Reported measurements

Q: What piezoelectric coefficient d33 has been measured for BaTiO3 (perovskite)?
A: 85.6 pC/N.

Q: What piezoelectric coefficient d33 has been measured for BaTiO3 (tetragonal, 298 K)?
A: 85.6 pC/N.

Task: give the experimental result for (K0.475Na0.475Li0.05)(Nb0.92Ta0.05Sb0.03)O3 (ceramic, with 0.4 wt% CeO2 and 0.4 wt% MnO2 added).
Answer: piezoelectric coefficient d33 200 pC/N

Task: give the experimental result for PbMg0.2167Nb0.4333Ti0.35O3 (ceramic, poled, approximate, morphotropic phase boundary).
Answer: piezoelectric coefficient d33 900 pC/N

Q: What piezoelectric coefficient d33 has been measured for K0.5Na0.5Ta0.5Nb0.5O3 (poled at 2000 V/mm, 298 K)?
A: 23 pC/N.

Q: What piezoelectric coefficient d33 has been measured for Bi4Ti2.975W0.025O12.025 (with 0.2 wt% Cr2O3 added)?
A: 22 pC/N.

Task: give the experimental result for Ge2Sb2Te5 (film, NaCl type, effective value from converse effect, local tip measurement).
Answer: piezoelectric coefficient d33 1.35 pC/N

Q: What piezoelectric coefficient d33 has been measured for PbMg0.2267Nb0.4533Ti0.32O3?
A: 2000 pC/N.

Task: give the experimental result for BaTiO3 (tetragonal, engineered domains, neutral walls, domain size 22 um, along [111], 298 K).
Answer: piezoelectric coefficient d33 256 pC/N

Q: What piezoelectric coefficient d33 has been measured for PbMg0.2167Nb0.4333Ti0.35O3 (effective coefficient for the cut, along [001])?
A: 1240 pC/N.

Task: give the experimental result for Na0.395K0.07Bi0.465Ba0.07TiO3 (ceramic).
Answer: piezoelectric coefficient d33 135 pC/N

Task: give the experimental result for Li0.06(Na0.5K0.5)0.94NbO3 (ceramic, at morphotropic phase boundary).
Answer: piezoelectric coefficient d33 235 pC/N